Reported measurements

## Si (linear temperature dependence)
Experimental results
temperature slope of the gap: -0.28 meV/K

## BiOI (below 300 K)
Experimental results
temperature slope of the gap: -0.56 meV/K

## Ag8SnSe6 (γ, absorption edge shift)
Experimental results
temperature slope of the gap: -0.5 meV/K

## Bi2Te3
Experimental results
temperature slope of the gap: -0.15 meV/K

## CdS (linear relation, 0 to 1000 K)
Experimental results
temperature slope of the gap: -0.52 meV/K

## Cu2O (cubic)
Experimental results
temperature slope of the gap: -0.2 meV/K

## GaSb (optical absorption edge, 80 to 300 K)
Experimental results
temperature slope of the gap: -0.35 meV/K

## Si (linear coefficient, intrinsic)
Experimental results
temperature slope of the gap: -0.28 meV/K

## KH3(SeO3)2 (paraelectric phase, above -61.6 C, Z section, optical absorption edge)
Experimental results
temperature slope of the gap: -0.68 meV/K

## Se (amorphous, 300 K)
Experimental results
temperature slope of the gap: -0.7 meV/K

## SiC (F-43m, zincblende, indirect gap)
Experimental results
temperature slope of the gap: -0.3 meV/K

## CdS (linear fit around 300 K, 300 K)
Experimental results
temperature slope of the gap: -0.36 meV/K